Experimental results

According to lab measurements, Sc3Ni11Ge4 (Sc3Ni11Si4 type) has a unit cell of a = 8.13 Å, c = 8.505 Å.

In the laboratory, Mn3O4 (hausmannite) shows a unit cell of a = 5.76 Å, c = 9.44 Å.

According to lab measurements, LiZnPO4(H2O) (powder, α) has a unit cell of a = 10.518 Å, b = 8.127 Å, c = 5.022 Å.

According to lab measurements, La1.85Sr0.15CuO4 (tetragonal) has a unit cell of a = 3.78 Å, c = 13.24 Å.